Measured properties

## Ir (Fm-3m, fcc)
Experimental results
work function: 5.6 eV

## Zr
Experimental results
work function: 4.12 eV

## TiN (film, emitter film, before oxygen radical treatment)
Experimental results
work function: 3.2 eV

## LaB6 (extrapolated to 0 K; increases linearly with temperature)
Experimental results
work function: 2.68 eV

## SnSe (film, (001) face)
Experimental results
work function: 4.18 eV

## Th
Experimental results
work function: 3.29 eV

## In2O3 (film, Sn-doped, degenerate transparent conductor (ITO))
Experimental results
work function: 4.8 eV

## Th
Experimental results
work function: 3.4 eV

## Ca12Al14O33 (C12A7 electride, electrons confined in the cages)
Experimental results
work function: 2.4 eV

## Fe (clean surface in vacuum)
Experimental results
work function: 4.45 eV

## Mo ((111) face, bcc)
Experimental results
work function: 4.15 eV

## V2O3
Experimental results
work function: 4.9 eV

## Bi2Se3
Experimental results
work function: 5.4 eV

## Re (polycrystal, hcp, mean of 6 measurements)
Experimental results
work function: 5.01 eV

## Pt (mean of several measurements)
Experimental results
work function: 5.29 eV

## Mo2N (film, metal gate)
Experimental results
work function: 5.33 eV

## Sn (clean surface)
Experimental results
work function: 4.3 eV

## Ta (Im-3m, bcc)
Experimental results
work function: 4.35 eV

## Ni (film, polycrystalline film deposited at 77 K, unsintered)
Experimental results
work function: 4.58 eV

## Nd
Experimental results
work function: 3.2 eV

## C (graphite)
Experimental results
work function: 4.82 eV

## Sn
Experimental results
work function: 4.31 eV

## TiO (film, polycrystalline thin film)
Experimental results
work function: 4.7 eV

## Se
Experimental results
work function: 5.6 eV